Laboratory data

formula & method & unit cell \\
\hline
Ba3BP3O12 (orthorhombic, setting with a and c interchanged) & experiment & a = 22.21 Å, b = 14.3 Å, c = 7.1 Å \\